Experimental results

When Tb (300 K) is measured, the linear thermal expansion coefficient is 9.5 10⁻⁶/K.
Researchers measured W (2273 K) and found that its linear thermal expansion coefficient is 6.2 10⁻⁶/K.
Researchers measured Al2O3 (polycrystal, 273 to 300 K) and found that its linear thermal expansion coefficient is 5.6 10⁻⁶/K.
When NH4H2PO4 (tetragonal paraelectric, along c, 293 K) is measured, the linear thermal expansion coefficient is 4.1 10⁻⁶/K.
When ScN (293 to 1343 K) is measured, the linear thermal expansion coefficient is 8.4 10⁻⁶/K.
When Cu (electrolytic tough pitch, commercial purity) is measured, the linear thermal expansion coefficient is 17.6 10⁻⁶/K.
Researchers measured Cu (polycrystal, electrolytic tough pitch copper, about 99.95% Cu, 293 to 573 K) and found that its linear thermal expansion coefficient is 17.7 10⁻⁶/K.
When Al2O3 (polycrystal, approximate) is measured, the linear thermal expansion coefficient is 6.8 10⁻⁶/K.
Researchers measured La9.67Si5.5Al0.5O26.25 (P63/m, ceramic, apatite, 93.8% dense, 373 to 1273 K) and found that its linear thermal expansion coefficient is 9.39 10⁻⁶/K.
When Ti (P63/mmc, polycrystal, α, hcp, commercially pure, ASTM Grade 1, 293 to 373 K) is measured, the linear thermal expansion coefficient is 8.7 10⁻⁶/K.
Researchers measured Na (253 to 373 K) and found that its linear thermal expansion coefficient is 71 10⁻⁶/K.
Researchers measured PbMoO4 (scheelite, in the basal plane, 298 K) and found that its linear thermal expansion coefficient is 10 10⁻⁶/K.
When RbI (Fm-3m, rock-salt, 2.462 K) is measured, the linear thermal expansion coefficient is -0.0019 10⁻⁶/K.
When Cs (table's 0-100 C range extends above melting point) is measured, the linear thermal expansion coefficient is 97 10⁻⁶/K.
Researchers measured Cu9Al4 (P-43m, D8_3) and found that its linear thermal expansion coefficient is 17.6 10⁻⁶/K.
When Al2O3 (sapphire, 343 to 643 K) is measured, the linear thermal expansion coefficient is 7.7 10⁻⁶/K.